- Fe2O3 (298 K): longitudinal speed of sound (experimental) 7.91 km/s
- GeO2 (P42/mnm, rutile, 298 K): longitudinal speed of sound (experimental) 8.56 km/s
- KAlSi3O8 (orthoclase): longitudinal speed of sound (experimental) 5.69 km/s
- C60 (3D-polymerized fullerite, ultrahard, quenched after synthesis at 13 GPa and 1770 K): longitudinal speed of sound (experimental) 18.4 km/s
- BaTiO3: longitudinal speed of sound (experimental) 5.5 km/s
- Al5.1Li3Cu (icosahedral quasicrystal, along fivefold axis, 298 K): longitudinal speed of sound (experimental) 6.5 km/s
- SrSO4 (celestite, isotropic polycrystalline average): longitudinal speed of sound (experimental) 5.28 km/s
- KPb2Nb5O15 (orthorhombic, Hill average of single-crystal constants, adiabatic, 298 K): longitudinal speed of sound (experimental) 4.708 km/s
- SiO2 (amorphous, vitreous silica): longitudinal speed of sound (experimental) 5.95 km/s
- W (isotropic average from single-crystal elastic constants, 297 K): longitudinal speed of sound (experimental) 5.216 km/s
- Mg0.8Fe0.2SiO3 (bronzite (orthopyroxene), along [100]): longitudinal speed of sound (experimental) 8.254 km/s
- C (Fd-3m, diamond, along [111]): longitudinal speed of sound (experimental) 18.58 km/s
- TlInSe2 (tetragonal, along [010], 293 K): longitudinal speed of sound (experimental) 2.48 km/s
- TlGaS2 (along c, 293 K): longitudinal speed of sound (experimental) 2.5 km/s
- CsI (Pm-3m, polycrystal, CsCl structure, derived from elastic constants and density, VRH average): longitudinal speed of sound (experimental) 2.212 km/s
- ZnSe (cubic, along [110], 300 K): longitudinal speed of sound (experimental) 4.61 km/s